Table 1. Band-gap energy of some solids
Material	E_g (eV)
YbS	1.0
Yb2O3	4.9